| formula | volume thermal expansion coefficient [10⁻⁶/K], lab-measured |
|---|---|
| Mo (three times linear coefficient, 293 K) | 15.9 |
| HF (solid, mean over range, 82 to 179 K) | 800 |
| KNiF3 (Pm-3m, cubic perovskite, 298 K) | 47.93 |
| Na (three times linear coefficient) | 213 |